Ru2Si3 (congruent) | measured | melting point 1710 °C